compound & method & formation enthalpy [kJ/mol] \\
\hline
H0.20UO2.67 (298 K) & experiment & -1204.4 \\
Y2(WO4)3 & experiment & -4740 \\
AuI (298 K) & experiment & 1 \\
MgSeO4(H2O)4 (powder, 298.15 K) & experiment & -2192.7 \\